- Cu0.98Al0.02 (interdiffusion, for Al, 973 to 1178 K): diffusion prefactor D0 (lab-measured) 0.023 cm²/s
- Fe (alpha, for H): diffusion prefactor D0 (lab-measured) 0.0014 cm²/s
- KCl (Bi2+ diffusant, for Bi, 673 to 947 K): diffusion prefactor D0 (lab-measured) 0.0056 cm²/s
- Zr (α, for Cu, in the basal plane, 888 to 1132 K): diffusion prefactor D0 (lab-measured) 0.4 cm²/s